Measured properties

composition	melting point (experimental) [°C]
Ta2C	3330